Measured properties

## Ag (isotropic-solid value)
Experimental results
shear modulus: 34 GPa

## MgAl2O4 (300 K)
Experimental results
shear modulus: 108 GPa

## Al (fcc)
Experimental results
shear modulus: 26 GPa

## Si (300 K)
Experimental results
shear modulus: 64 GPa

## Mg2SiO4 (Imma, polycrystal, wadsleyite, anhydrous, 300 K)
Experimental results
shear modulus: 111 GPa

## CoO (cubic, Hill average from single-crystal moduli, 298 K)
Experimental results
shear modulus: 71 GPa

## Al (polycrystal, rolled)
Experimental results
shear modulus: 24 GPa

## Fe (298 K)
Experimental results
shear modulus: 81 GPa

## Nb
Experimental results
shear modulus: 37 GPa

## Cu (resolved on {111}<11-2>, 1/(4 S1313) from elastic compliances, along [11-2], 298 K)
Experimental results
shear modulus: 31 GPa

## Ta (cubic, 298 K)
Experimental results
shear modulus: 69 GPa

## Pt (fcc)
Experimental results
shear modulus: 61 GPa

## Mg0.75Fe0.25Al2O4 (Fd-3m, spinel, Hill average from single-crystal constants)
Experimental results
shear modulus: 96 GPa

## Cu (oxygen-free copper, 99% Cu)
Experimental results
shear modulus: 44 GPa

## Fe (0 K)
Experimental results
shear modulus: 85 GPa

## Mn
Experimental results
shear modulus: 76 GPa

## Cu (torsion modulus, rod axis along given direction, along [100])
Experimental results
shear modulus: 76 GPa

## Si (derived from measured elastic constants, along [111])
Experimental results
shear modulus: 58 GPa

## W (polycrystal, 293 K)
Experimental results
shear modulus: 161 GPa

## Ba6Y2Al4O15 (ceramic)
Experimental results
shear modulus: 53 GPa

## BeO
Experimental results
shear modulus: 162 GPa

## Mn3Al2Si3O12 (Ia-3d, garnet, Hill average from single-crystal constants, 298 K)
Experimental results
shear modulus: 93 GPa

## Al2O3 (ceramic, commercial AD-998 alumina, specific gravity 3.82, not fully dense)
Experimental results
shear modulus: 145 GPa

## MgSiO3 (orthopyroxene)
Experimental results
shear modulus: 77 GPa